Experimental results

When PrH2 (polycrystal, for Pr) is measured, the effective paramagnetic moment is 3.69 μB.
Researchers measured EuCd5 (P6/mmm, CaCu5 type, for Eu) and found that its effective paramagnetic moment is 7.8 μB.